Measured properties

By experiment, one obtains for TiB2 (film, hexagonal, CVD film after 1150 C, 10 s anneal in Ar; lowest value obtained, about 4 times bulk) a resistivity of 40 μΩ cm.
By experiment, one obtains for Mo (2800 K) a resistivity of 78 μΩ cm.